Reported measurements

[lab-measured] SiO2 (quartz, for O, 1143 to 1453 K): diffusion prefactor D0 = 1.1e-10 cm²/s
[lab-measured] Nb0.054Ti0.946 (polycrystal, for Nb, 1223 to 1784 K): diffusion prefactor D0 = 0.0018 cm²/s